Measured properties

## Mg0.991Al0.009 (polycrystal, 1 wt% Al, 400 K)
Experimental results
resistivity: 8.03 μΩ cm

## Au0.98Mg0.02 (disordered solid solution, probably at room temperature)
Experimental results
resistivity: 4.56 μΩ cm

## Cu (bulk)
Experimental results
resistivity: 1.65 μΩ cm

## Mo (polycrystal, 298 K)
Experimental results
resistivity: 5.47 μΩ cm

## Ti0.946Al0.054 (polycrystal, as-cast, 77.3 K)
Experimental results
resistivity: 70 μΩ cm

## Cu0.669Mn0.331 (alloy, 30 wt% Mn, 273 K)
Experimental results
resistivity: 100 μΩ cm

## Fe (listed as electrical conductivity, near room temperature, 298 K)
Experimental results
resistivity: 10 μΩ cm

## Zn (conductivity, at zero frequency, 298 K)
Experimental results
resistivity: 5.99 μΩ cm

## Cu0.48Ni0.52 (50 mass% Ni, 298 K)
Experimental results
resistivity: 47 μΩ cm

## Fe (α, heading says room temperature, text says near 0 C)
Experimental results
resistivity: 8.71 μΩ cm

## TaB2 (1300 K)
Experimental results
resistivity: 75 μΩ cm

## Fe (ideally pure element, intrinsic part, 295 K)
Experimental results
resistivity: 9.8 μΩ cm